The band gap is 2.33 eV in Al0.44In0.56P, against 1.5 eV in LiInTe2.